Q: What heat capacity has been measured for TlBr (Pm-3m, CsCl type, 298 K)?
A: 52.56 J/(mol K).

Q: What heat capacity has been measured for Pu2C3 (298 K)?
A: 114 J/(mol K).

Task: give the experimental result for Pb (298 K).
Answer: heat capacity 25 J/(mol K)

Q: What heat capacity has been measured for Pb (273 K)?
A: 25.7 J/(mol K).

Q: What heat capacity has been measured for ThO2 (ceramic, sintered, 293 K)?
A: 66 J/(mol K).

Task: give the experimental result for Na2U2O7 (powder, 298.15 K).
Answer: heat capacity 227.3 J/(mol K)

Q: What heat capacity has been measured for BN?
A: 17.6 J/(mol K).

Task: give the experimental result for Pb (approximate value, 293 K).
Answer: heat capacity 26.5 J/(mol K)

Task: give the experimental result for BeF2 (298 K).
Answer: heat capacity 51.8 J/(mol K)

Task: give the experimental result for UO2 (Fm-3m, CaF2 type, 290 K).
Answer: heat capacity 64.8 J/(mol K)

Q: What heat capacity has been measured for WO2.9 (298 K)?
A: 71.379 J/(mol K).

Q: What heat capacity has been measured for ZrSiO4 (298.15 K)?
A: 98.659 J/(mol K).

Q: What heat capacity has been measured for Ho2O3?
A: 114.96 J/(mol K).

Task: give the experimental result for B2O3 (amorphous, 298 K).
Answer: heat capacity 62.969 J/(mol K)

Task: give the experimental result for NaCl (300 K).
Answer: heat capacity 49 J/(mol K)

Q: What heat capacity has been measured for Al (at about 50 C, 323 K)?
A: 24.8 J/(mol K).

Q: What heat capacity has been measured for Sm (R-3m, α, 298 K)?
A: 29.54 J/(mol K).

Task: give the experimental result for Ru (P63/mmc, A3, 298 K).
Answer: heat capacity 23.85 J/(mol K)

Task: give the experimental result for BN (F-43m, c-BN (zincblende), 300 K).
Answer: heat capacity 16.03 J/(mol K)

Q: What heat capacity has been measured for Sb (293 K)?
A: 25.29 J/(mol K).

Q: What heat capacity has been measured for Ta (293 K)?
A: 25.3 J/(mol K).

Task: give the experimental result for MgF2 (tetragonal).
Answer: heat capacity 63.77 J/(mol K)

Task: give the experimental result for Ni3Al.
Answer: heat capacity 100 J/(mol K)

Task: give the experimental result for C (Fd-3m, diamond).
Answer: heat capacity 6.184 J/(mol K)

Task: give the experimental result for Cu (electrolytic copper, 273 to 293 K).
Answer: heat capacity 24.5 J/(mol K)

Q: What heat capacity has been measured for Pb (mean over the range, 273 to 373 K)?
A: 26.9 J/(mol K).

Task: give the experimental result for GeO2 (P3121, trigonal, C8 type, 298 K).
Answer: heat capacity 52.09 J/(mol K)

Task: give the experimental result for MnSO4(H2O)5.
Answer: heat capacity 340 J/(mol K)

Task: give the experimental result for K2Ti6O13 (300 K).
Answer: heat capacity 416 J/(mol K)

Q: What heat capacity has been measured for AlF3 (R32, D0_14 type, 298 K)?
A: 75.1 J/(mol K).

Task: give the experimental result for Ca (298.15 K).
Answer: heat capacity 25.929 J/(mol K)

Task: give the experimental result for Al2O3 (alpha, 298.15 K).
Answer: heat capacity 79.04 J/(mol K)